Laboratory data

[experimental] Cs2CuCl4 (constant over the range, for Cu, 80 to 300 K): effective paramagnetic moment = 1.9 μB
[experimental] FeS (P63/mmc, NiAs type, for Fe): effective paramagnetic moment = 5.2 μB
[experimental] MnWO4 (for Mn, 292 to 554 K): effective paramagnetic moment = 5.9 μB
[experimental] CeHg2 (P6/mmm, AlB2 type, for Ce): effective paramagnetic moment = 2.7 μB